Experimental results

## SO3 (298 K)
Measured results
formation enthalpy: -110.1 kcal/mol

## LiAl (298 K)
Measured results
formation enthalpy: -13 kcal/mol

## ReO2 (298 K)
Measured results
formation enthalpy: -103.4 kcal/mol

## MnS2 (Pa-3, pyrite, 298 K)
Measured results
formation enthalpy: -48.8 kcal/mol

## NiSO4(H2O)6 (green form, 298 K)
Measured results
formation enthalpy: -641.21 kcal/mol

## SrBr2 (298 K)
Measured results
formation enthalpy: -171 kcal/mol

## ZnCO3 (298 K)
Measured results
formation enthalpy: -192.9 kcal/mol

## LiCl (298 K)
Measured results
formation enthalpy: -93.8 kcal/mol